Reported measurements

| composition | optical gap [eV], lab-measured |
|---|---|
| Na0.95K0.05NbO3 (powder, orthorhombic, direct allowed Tauc fit, UV-visible absorption) | 3.35 |